Measured properties

formula, source, unit cell
"CoV1.2Al0.8O4 (Fd-3m, polycrystal, spinel)", experimental, a = 8.286 Å
AgGaGeSe4 (tetragonal), experimental, "a = 5.806 Å, c = 10.349 Å"
"Be2Mo (P63/mmc, C14)", experimental, "a = 4.44 Å, c = 7.35 Å"
"Ca10(SiO4)3(SO4)3Cl2 (chlorellestadite, hexagonal, along c)", experimental, c = 6.859 Å
"NH4H2AsO4 (tetragonal, paraelectric)", experimental, "a = 7.694 Å, c = 7.718 Å"
TlBa2Ca2Cu3O8.5 (P4/mmm), experimental, "a = 3.848 Å, c = 15.86 Å"
"RbZnF3 (P63/mmc, 6L hexagonal perovskite, high-temperature form)", experimental, "a = 5.896 Å, c = 14.44 Å"
U3O8 (orthorhombic), experimental, a = 6.702 Å
TmCrO3 (orthorhombic), experimental, "a = 5.209 Å, b = 5.508 Å, c = 7.5 Å"
"Fe(OH)SO4(H2O)5 (R-3, fibroferrite)", experimental, "a = 24.176 Å, c = 7.656 Å"
"YCo2 (Fd-3m, powder, Laves phase)", experimental, a = 7.216 Å
"Nb0.452Zr0.461V0.087 (bcc β solid solution, 99% cold-worked)", experimental, a = 3.422 Å